Another example is Pb2Nb2Se4O15, with a band gap of around 3.15 eV. For Li3Ge3Se6, $E_g$ = 2.08 eV. Copper diselenide (CuSe2) is a metallic conductor, and has no band gap. For AgCd2GaSe4, $E_g$ = 1.7 eV.